Laboratory data

As measured, Ir (273 K) is found to have a resistivity of 4.58 μΩ cm.

As measured, Ni (conductivity, phonon-limited (ideal) part, 300 K) is found to have a resistivity of 6.99 μΩ cm.